Reported measurements

Researchers measured Ge3Sb4Te8 (amorphous, film) and found that its density is 5.92 g/cm³. When SrAl2(PO4)2F2 (orthorhombic, calculated from X-ray cell) is measured, the density is 3.59 g/cm³.